Table 8. Gap of some solids
Material	$E_g$ (eV)
Tl3VS4	1.8
TlInS2	2.2
Tl4CdI6	2.8
UTl3	0
Tl2Te3	0.7
Cs2AgTlBr6	0.95